Measured properties

Ta (bcc, 873 K) was studied experimentally, and its thermal conductivity equals 66.9 W/(m K).